## NaCl (halite, 300 K)
Experimental results
elastic constant C11: 49 GPa

## ZnS (cubic, 302 K)
Experimental results
elastic constant C11: 98 GPa

## Pb (Fm-3m, fcc)
Experimental results
elastic constant C11: 47 GPa

## Ti (hexagonal, adiabatic, 298 K)
Experimental results
elastic constant C11: 162 GPa

## Pb (300 K)
Experimental results
elastic constant C11: 46 GPa

## Bi (301 K)
Experimental results
elastic constant C11: 64 GPa

## C (Fd-3m, diamond, 298 K)
Experimental results
elastic constant C11: 1080 GPa

## Ce (Fm-3m, γ)
Experimental results
elastic constant C11: 24 GPa